compound, source, melting point [°C]
Na, lab-measured, 96
CaSi2, lab-measured, 1000